Experimental results

composition, source, unit cell
V4AlC2.7 (413 MAX phase), measured, "a = 2.93 Å, c = 22.74 Å"
"YAg2 (I4/mmm, MoSi2 type)", measured, "a = 3.7 Å, c = 9.2 Å"
"C (Fd-3m, polycrystal, diamond, nano-grained, synthesized at 15 GPa and 2400 °C, recovered to ambient)", measured, a = 3.58 Å
"NbSe2 (hexagonal, high-temperature form)", measured, "a = 3.44 Å, c = 25.24 Å"
"WO3 (tetragonal, polymorph stable above 1013 K)", measured, "a = 5.25 Å, c = 3.91 Å"
Cs (cI2), measured, a = 6.04 Å
"Pt2F6 (R-3, LiSbF6 type)", measured, "a = 5.04 Å, c = 14.23 Å"
NbC0.838, measured, a = 4.46 Å
"TbRhO3 (orthorhombic, Pnma setting)", measured, "a = 5.75 Å, b = 7.62 Å, c = 5.25 Å"
"Co2AlZr (Fm-3m, L2_1 (Heusler))", measured, a = 6.08 Å
"FeLa4S7 (P63, hexagonal)", measured, "a = 10.31 Å, c = 5.75 Å"
MnF2 (high-temperature orthorhombic), measured, "a = 4.96 Å, b = 5.8 Å, c = 5.36 Å"
"HgSm (Pm-3m, CsCl type, 298 K)", measured, a = 3.74 Å
"HgTe (F-43m, coloradoite)", measured, a = 6.44 Å
"K3ZrF7 (Fm-3m, cubic)", measured, a = 8.99 Å
"ThCoAl (P-62m, Fe2P type, along c)", measured, c = 4.04 Å